When CeRu4Sb12 (Im-3, filled skutterudite, optical) is measured, the optical gap is 0.05 eV. Researchers measured Si (mostly optical values, may exceed electronic gap) and found that its optical gap is 1.1 eV.